SiC (indirect, at low temperature) was studied experimentally, and its band gap equals 3.0 eV.